Laboratory data

- NH4SCN: unit cell (experimental) a = 13 Å, b = 7.2 Å, c = 4.3 Å
- AlN (hexagonal): unit cell (experimental) a = 3.1 Å, c = 4.97 Å
- Ga14P14Pt72 (P4/mmm, powder, AsPd5Tl type): unit cell (experimental) a = 3.897 Å, c = 6.651 Å
- CaMn(SiO3)2 (johannsenite, clinopyroxene): unit cell (experimental) a = 9.978 Å, b = 9.156 Å, c = 5.293 Å
- CuSO4(H2O)3 (bonattite): unit cell (experimental) a = 5.59 Å, b = 13.03 Å, c = 7.34 Å
- Y4CoB13 (P4/mnc, 298 K): unit cell (experimental) a = 7.324 Å, c = 6.92 Å
- OsSe2 (Pa-3, C2 (pyrite type)): unit cell (experimental) a = 5.93 Å
- MgFe2O4 (Fd-3m, spinel): unit cell (experimental) a = 8.34 Å